Laboratory data

YBa2Cu3O7 (approximate, normal state just above Tc, along c, 90 K) by measurement -> Seebeck coefficient 1 μV/K
Au (1273 K) by measurement -> Seebeck coefficient 4 μV/K
Ti5Ge3 by measurement -> Seebeck coefficient -6.5 μV/K
Au3Cu (Fm-3m, disordered fcc (A1), 298 K) by measurement -> Seebeck coefficient 0.5 μV/K